Ta2AlC (211 MAX phase) was studied experimentally, and its transverse speed of sound equals 3250 m/s.
As measured, Bi6Cu2Se3.4Br0.6O6 (polycrystal) is found to have a transverse speed of sound of 1561 m/s.
As measured, Fe (Im-3m, bcc) is found to have a transverse speed of sound of 3000 m/s.
TiSe2 (P-3m1, trigonal, T2 branch, hexagonal reciprocal-space direction, along [100]) was studied experimentally, and its transverse speed of sound equals 2740 m/s.
As measured, (PbS)1.18(TiS2)2 (polycrystal, VT2 mode, governed by intralayer bonding, textured polycrystal, in the basal plane) is found to have a transverse speed of sound of 1837 m/s.
As measured, Mg (polycrystal, as-extruded, textured, shear polarised along extrusion direction, 298 K) is found to have a transverse speed of sound of 3132 m/s.
As measured, Y is found to have a transverse speed of sound of 2420 m/s.
NaCN (Fm-3m, cubic, NaCl type (NaCN I), fast transverse mode, along [110], 293 K) was studied experimentally, and its transverse speed of sound equals 1846 m/s.
Be was studied experimentally, and its transverse speed of sound equals 8330 m/s.
As measured, UBe13 (along a) is found to have a transverse speed of sound of 5292 m/s.
As measured, BaSnO3 (cubic, flux-grown, 298 K) is found to have a transverse speed of sound of 3333 m/s.
As measured, Gd9(SiO4)6O1.5 (P63/m, oxyapatite) is found to have a transverse speed of sound of 3020.3 m/s.
As measured, Al2O3 (ceramic, spark plasma sintered, about 99% dense) is found to have a transverse speed of sound of 6229 m/s.
Zn4Si2O7(OH)2(H2O) (hemimorphite, single observed shear mode, near b-c plane; along = direction cosines, along [0.023,-0.870,0.493], 298 K) was studied experimentally, and its transverse speed of sound equals 2956 m/s.
As measured, Mo is found to have a transverse speed of sound of 3510 m/s.
As measured, Zn4Si2O7(OH)2(H2O) (hemimorphite, single observed shear mode, near b-c plane; along = direction cosines, along [-0.003,-0.268,0.964], 298 K) is found to have a transverse speed of sound of 2541 m/s.
As measured, YS (Fm-3m, polycrystal, NaCl type) is found to have a transverse speed of sound of 3181 m/s.
SiO2 (quartz, fast shear mode, along a) was studied experimentally, and its transverse speed of sound equals 5160 m/s.
As measured, KAl3Si3O10(OH)2 (muscovite, average over directions) is found to have a transverse speed of sound of 3400 m/s.
As measured, Tl is found to have a transverse speed of sound of 480 m/s.
Al (T1 mode, along [110]) was studied experimentally, and its transverse speed of sound equals 3220 m/s.
As measured, Pt (293 K) is found to have a transverse speed of sound of 1730 m/s.
Gd8.67(SiO4)6O (P63/m, oxyapatite) was studied experimentally, and its transverse speed of sound equals 3051.6 m/s.
As measured, Na0.5K0.5NbO3 (ceramic, poled ceramic, constant D (piezoelectrically stiffened), 298 K) is found to have a transverse speed of sound of 3760 m/s.
As measured, Ti2SC (polycrystal) is found to have a transverse speed of sound of 5200 m/s.
BAs (F-43m, zincblende, along [100]) was studied experimentally, and its transverse speed of sound equals 5340 m/s.
As measured, Al2O3 (sapphire, polarized parallel to c, along a) is found to have a transverse speed of sound of 5850 m/s.
As measured, Hf is found to have a transverse speed of sound of 2000 m/s.
As measured, Sn (polycrystal, tetragonal) is found to have a transverse speed of sound of 1566 m/s.
W (polycrystal, bcc) was studied experimentally, and its transverse speed of sound equals 2879 m/s.
As measured, Cu (Fm-3m, polycrystal, fcc) is found to have a transverse speed of sound of 2310 m/s.
As measured, Cs (295 K) is found to have a transverse speed of sound of 590 m/s.